Ti | experimental | resistivity 43.2 μΩ cm
Pu0.965Ga0.035 (δ, 673 K) | experimental | resistivity 108 μΩ cm
Cd (hexagonal, 293 K) | experimental | resistivity 7.69 μΩ cm
TiSi2 (film, typical polycrystalline film, 100-300 nm thick) | experimental | resistivity 25 μΩ cm
Rb (Im-3m, bcc) | experimental | resistivity 11.25 μΩ cm
Zr (298 K) | experimental | resistivity 48.5 μΩ cm
Cr (293 K) | experimental | resistivity 12.8 μΩ cm
Th (polycrystal, 78.2 K) | experimental | resistivity 3.9 μΩ cm
In | experimental | resistivity 8.62 μΩ cm
Bi (295 K) | experimental | resistivity 116.1 μΩ cm
Sn (291 K) | experimental | resistivity 11.3 μΩ cm
Tb (polycrystal, 273.2 K) | experimental | resistivity 113 μΩ cm
Sn (73 K) | experimental | resistivity 2.6 μΩ cm
Al (99.998% pure, 300 K) | experimental | resistivity 2.55 μΩ cm
Hg (solid) | experimental | resistivity 21 μΩ cm
Al64Cu20Co15Si1 (decagonal quasicrystal, in the basal plane, 298 K) | experimental | resistivity 429.2 μΩ cm
Pt (film, sputtered film, 100 nm thick, 300 K) | experimental | resistivity 20.2 μΩ cm
TiSi2 (high-purity bulk) | experimental | resistivity 13 μΩ cm
Fe (technically pure, 293 K) | experimental | resistivity 10 μΩ cm
Cu0.6831Ni0.3169 (350 K) | experimental | resistivity 36.85 μΩ cm
YB4 (ceramic, sintered) | experimental | resistivity 34.85 μΩ cm
Zn (77 K) | experimental | resistivity 1.1 μΩ cm
Os (polycrystal, 1473.2 K) | experimental | resistivity 46 μΩ cm
LiSn (electrical conductivity, 323 K) | experimental | resistivity 30.1 μΩ cm